[measured] PbNb2O6 (ceramic): Young's modulus = 34 GPa